{"formula": "Fe0.052Ni0.948 (5 wt% Fe, 300 K)", "source": "measured", "resistivity [μΩ cm]": 10.9}
{"formula": "Al (approximate, 298 K)", "source": "measured", "resistivity [μΩ cm]": 2.7}
{"formula": "La1.88Sr0.12CuO4 (in the basal plane, 100 K)", "source": "measured", "resistivity [μΩ cm]": 350}
{"formula": "Cr (Im-3m, bcc)", "source": "measured", "resistivity [μΩ cm]": 13}
{"formula": "NbN0.89 (300 K)", "source": "measured", "resistivity [μΩ cm]": 72}
{"formula": "Au (approximate value)", "source": "measured", "resistivity [μΩ cm]": 2.4}
{"formula": "Cu0.9461Au0.0539 (293 K)", "source": "measured", "resistivity [μΩ cm]": 4.33}
{"formula": "Tl (printed as conductivity, 298 K)", "source": "measured", "resistivity [μΩ cm]": 17.9}